- SiO2 (α-quartz): elastic constant C44 (experimental) 58 GPa
- Al (493.2 K): elastic constant C44 (experimental) 25.01 GPa
- Al (fcc): elastic constant C44 (experimental) 28.3 GPa
- Cu (from elastic measurements): elastic constant C44 (experimental) 75 GPa